Reported measurements

## CaCrO3 (orthorhombic perovskite, weak ferromagnetic component below 90 K)
Experimental results
magnetic order: antiferromagnetic

## KMnF4(H2O) (collinear)
Experimental results
magnetic order: antiferromagnetic

## Fe2O3 (γ, bulk, collinear)
Experimental results
magnetic order: ferrimagnetic

## La0.6Sr0.4MnO3 (perovskite, bulk)
Experimental results
magnetic order: ferromagnetic

## Zn0.94V0.06O (powder, observed at room temperature, 298 K)
Experimental results
magnetic order: ferromagnetic

## LuFe6Ge6 (P6/mmm, HfFe6Ge6 type)
Experimental results
magnetic order: antiferromagnetic

## CuFe2O4 (Fd-3m, spinel)
Experimental results
magnetic order: ferrimagnetic

## Mn3CuN (perovskite)
Experimental results
magnetic order: ferromagnetic

## Ba2MnWO6
Experimental results
magnetic order: antiferromagnetic

## Sr4Ru3O10 (c-axis ferromagnetism, in-plane metamagnetism below 50 K)
Experimental results
magnetic order: ferromagnetic

## NpB2C (R-3m, polycrystal, ThB2C type)
Experimental results
magnetic order: antiferromagnetic

## Cr0.22(Bi0.35Sb0.65)1.78Te3 (film, 5 quintuple layers thick, on sapphire (0001), 1.5 K)
Experimental results
magnetic order: ferromagnetic

## La0.8Ba0.2MnO3 (perovskite)
Experimental results
magnetic order: ferromagnetic

## UPt3 (weak)
Experimental results
magnetic order: antiferromagnetic

## Cr2Se3 (rhombohedral)
Experimental results
magnetic order: antiferromagnetic

## CaCu3Ti4O12 (Im-3, powder)
Experimental results
magnetic order: antiferromagnetic